Band gap
- SrGeOS2: 3.9 eV
- ZnGeN2: 3.3 eV
- GeS: 1.65 eV
- CsGeI3: 1.6 eV